| compound | Néel temperature [K], experimental |
|---|---|
| Tm0.78Lu0.22 | 49 |
| TbFeO3 (orthorhombic, Fe sublattice ordering, hydrothermal sample) | 650 |